Measurements on AlSb (F-43m, 77 K) yield a hole mobility of 3700 cm²/(V s).

Measurements on C6HNO3 (average carrier mobility, acceptor graphite intercalation compound, in the basal plane, 300 K) yield a hole mobility of 1750 cm²/(V s).

By experiment, one obtains for Pb0.975K0.025Te0.70Se0.25S0.05 (7.7e+19 carriers per cm³, p-type, K-doped, Hall, 298 K) a hole mobility of 166 cm²/(V s).

Measurements on CdSe (grown by static sublimation, drift, 298 K) yield a hole mobility of 20 cm²/(V s).